Task: give the experimental result for Ca2Sn (PbCl2 type).
Answer: unit cell a = 9.562 Å, b = 7.975 Å, c = 5.044 Å

Q: What unit cell has been measured for Mg3Hg (P63/mmc, DO18)?
A: a = 4.87 Å, c = 8.65 Å.

Task: give the experimental result for MgCaAl(PO4)2(OH)(H2O)4 (overite, orthorhombic).
Answer: unit cell c = 7.12 Å

Task: give the experimental result for Al9FeNi (monoclinic).
Answer: unit cell a = 8.598 Å, b = 6.271 Å, c = 6.207 Å

Task: give the experimental result for Al10N8O3 (20H).
Answer: unit cell a = 3.071 Å

Task: give the experimental result for Ca2FeReO6 (powder, monoclinic double perovskite).
Answer: unit cell a = 5.396 Å, b = 5.522 Å, c = 7.688 Å

Q: What unit cell has been measured for Pu2C3 (cubic, 1773 K)?
A: a = 8.34 Å.

Task: give the experimental result for Co2MnSn (Heusler).
Answer: unit cell a = 5.984 Å